The band gap is 2.45 eV for TlGaS₂, 2.58 eV for Y₂S₃, 3.21 eV for Ba₂SnS₃F₂ and 3.0 eV for MnPS₃.